composition & method & electron mobility [cm²/(V s)] \\
\hline
InSb (F-43m, zincblende, high-purity n-type, 298 K) & experiment & 78000 \\
S (orthorhombic, hopping transport, thermally activated, drift, 298 K) & experiment & 0.0006 \\